Laboratory data

composition	elastic constant C44 (lab-measured) [GPa]
Bi (trigonal, 298 K)	11.5
S (orthorhombic, 298 K)	8.27
KBr (Fm-3m, NaCl structure, adiabatic, 77 K)	5.2
Fe72.5Ga27.5 (Fm-3m, DO3)	111
ZnSe (cubic)	40.2
Bi2Mn4O10 (mullite-type, 298 K)	83
KCl (cubic, 298 K)	6.27
Cr2O3 (eskolaite, 298 K)	159